Measured properties

composition, source, density [g/cm³]
"TiO2 (amorphous, film, reactive ion plated, 499 nm thick, 150 C substrate)", experimental, 3.8
"Ni0.2Cu0.8Fe2O4 (Fd-3m, powder, cubic spinel)", experimental, 5.54
ZrC (fcc), experimental, 6.46
"Ag2S (II, argentite, cubic, 462 K)", experimental, 7.125
"NbO2 (I41/a, low-temperature tetragonal, calculated from X-ray cell)", experimental, 5.9
Te3Cl2 (P21/c), experimental, 4.98
P3N3F6 (cyclic trimer), experimental, 2.237
"BeSO4 (α, tetragonal)", experimental, 2.44
"NH4I (cubic, 298 K)", experimental, 2.514
"CdYb4Se7 (C2/m, monoclinic)", experimental, 7.16
"Nd3Fe24.5Cr4.5 (C2/m, powder)", experimental, 7.685
Dy2O3 (cubic), experimental, 8.157
Li2Si (C2/m), experimental, 1.364
"BaSO4 (baryte, specific gravity of mineral)", experimental, 4.5
"(Cd(NH3)5)(Cd(NH3)3)(Re4Te4(CN)12)(H2O)4 (triclinic, calculated from X-ray cell)", experimental, 3.433
CuSeO3(H2O)2 (orthorhombic), experimental, 3.3
"Pt0.826Rh0.174 (Pt-10 wt% Rh alloy, 298 K)", experimental, 19.8
"Pb(OH)Cl (laurionite, printed as specific gravity)", experimental, 6.24
"BaSO4 (powder, white pigment, printed as relative density)", experimental, 4.5
CsIn2(PO4)(HPO4)2(H2O)2 (calculated from X-ray cell), experimental, 3.76
(NH4)2TeS3(H2O)2, experimental, 2.82
"ZnS (powder, commercial pigment, 98% ZnS)", experimental, 4
"CaMg(CO3)2 (dolomite, 293 K)", experimental, 2.84
ZrO2 (cubic), experimental, 6.09
Pt0.887Cu0.113 (composition converted from 96/4 mass percent), experimental, 20.3
TiC (cubic face-centered), experimental, 4.94
Cr2S3 (288 to 298 K), experimental, 3.7
"NaCl (halite, specific gravity)", experimental, 2.2
NiCO3 (rhombohedral), experimental, 4.389
"Sb (rhombohedral, 299 K)", experimental, 6.697
"W (filler, printed as specific gravity)", experimental, 19.35
"ZrO2 (ceramic, commercial gauge block ceramic)", experimental, 6